{"formula": "UN (Fm-3m, rock salt)", "source": "experimental", "unit cell": "a = 4.89 Å"}
{"formula": "MgSiO3 (GdFeO3-type orthorhombic perovskite, 298 K)", "source": "experimental", "unit cell": "a = 4.778 Å, b = 4.93 Å, c = 6.899 Å"}
{"formula": "Bi2Te3 (R-3m, tetradymite, 298 K)", "source": "experimental", "unit cell": "a = 4.38 Å, c = 30.45 Å"}
{"formula": "Mn5SiC", "source": "experimental", "unit cell": "a = 10.198 Å, b = 8.035 Å, c = 7.63 Å"}